Experiment gives Sc (heat of sublimation at 298 K, 298 K) a cohesive energy of 91 kcal/mol.
Experiments find that Mg (enthalpy of formation of gaseous atoms at 298 K, 298 K) has a cohesive energy of 35 kcal/mol.
Experiments find that Sr (heat of atomization at 25 C, 298 K) has a cohesive energy of 39.1 kcal/mol.
Experiments find that Ca (heat of atomisation at 298 K and 1 atm, 298 K) has a cohesive energy of 42.3 kcal/mol.
Experiments find that In (A6, latent heat of sublimation) has a cohesive energy of 58 kcal/mol.
Experiments find that Y (hcp, heat of sublimation at 25 C, 298 K) has a cohesive energy of 101.29 kcal/mol.
Experiment gives P a cohesive energy of 75.6 kcal/mol.
Experiment gives Li (heat of sublimation at 0 K, 0 K) a cohesive energy of 35.96 kcal/mol.
Experiments find that Gd (heat of vaporization at 0 K, 0 K) has a cohesive energy of 95.3 kcal/mol.
Experiments find that Sb (enthalpy of atomization from standard state, 298 K) has a cohesive energy of 60.8 kcal/mol.
Experiments find that Ni (heat of atomisation) has a cohesive energy of 103 kcal/mol.
Experiments find that InSb has a cohesive energy of 128.5 kcal/mol.
Experiment gives Pt (sublimation energy) a cohesive energy of 135 kcal/mol.
Experiment gives Be (standard enthalpy of atomisation) a cohesive energy of 78.3 kcal/mol.
Experiments find that Cr (heat of formation of gaseous atoms) has a cohesive energy of 95 kcal/mol.
Experiment gives Rh (heat of sublimation at 25 C, 298 K) a cohesive energy of 133 kcal/mol.
Experiments find that Ir (enthalpy of sublimation) has a cohesive energy of 158.6 kcal/mol.
Experiments find that Mn (I-43m, α, A12, heat of sublimation at 298 K, 298 K) has a cohesive energy of 67.7 kcal/mol.
Experiments find that Ta (heat of sublimation at 298 K, 298 K) has a cohesive energy of 186.8 kcal/mol.
Experiment gives Re (heat of sublimation to free atoms, 298 K) a cohesive energy of 189 kcal/mol.
Experiment gives Na (enthalpy of atomisation at 0 K, 0 K) a cohesive energy of 25.92 kcal/mol.
Experiments find that BaI2 has a cohesive energy of 236.3 kcal/mol.
Experiments find that Pd (enthalpy of formation of gaseous atoms, 298 K) has a cohesive energy of 93 kcal/mol.
Experiment gives Fe a cohesive energy of 99.6 kcal/mol.